According to lab measurements, Pd0.95Ru0.05 has a density of 12 g/cm³.

According to lab measurements, PBr5 (293 K) has a density of 3.46 g/cm³.

According to lab measurements, Ag2Te (hessite) has a density of 8.405 g/cm³.

In the laboratory, Fe40Ni40B20 (amorphous) shows a density of 7.48 g/cm³.

In the laboratory, Ti(HPO4)2 (γ) shows a density of 2.6 g/cm³.

According to lab measurements, BeAl2O4 (chrysoberyl, natural gem, given as specific gravity) has a density of 3.73 g/cm³.

In the laboratory, CuCr2O7(H2O)2 (triclinic, from specific gravity) shows a density of 2.286 g/cm³.

In the laboratory, BeAl2O4 (chrysoberyl, from specific gravity of mineral) shows a density of 3.7 g/cm³.

According to lab measurements, Mo2B5 has a density of 7.5 g/cm³.

In the laboratory, ZnS (P63mc, 2H) shows a density of 4.101 g/cm³.

In the laboratory, ZnWO4 shows a density of 7.87 g/cm³.

According to lab measurements, SiO2 (amorphous) has a density of 2.211 g/cm³.

In the laboratory, Mg (99.8% pure) shows a density of 1.738 g/cm³.

According to lab measurements, Po (α, cubic) has a density of 9.2 g/cm³.

According to lab measurements, OsF6 (orthorhombic) has a density of 5.1 g/cm³.

According to lab measurements, Na2S (cubic, 287 K) has a density of 1.856 g/cm³.